Reported measurements

composition	core-level binding energy (measured) [eV]
AlN (N 1s, for N)	397.3
ZrCr2 (3d5/2, relative to Fermi level, for Zr)	178.4
Lu (3d3/2, for Lu)	1639
Ce2O3 (film, 1s, formed by Ar ion reduction of CeO2 film near Si interface, for O)	531.2
Dy (4p3/2, for Dy)	293
Al2O3 (2p, for Al)	74.7
RbCl (3d5/2, for Rb)	110.9
MoO3 (3d5/2, for Mo)	233
CaO (2p3/2, for Ca)	346.8
Ti (Ti 2p3/2, for Ti)	454
SrMnO3 (P63/mmc, powder, hexagonal, 2p1/2, Mn4+ component, for Mn)	654.6
Na2SO3 (2p, for S)	166.7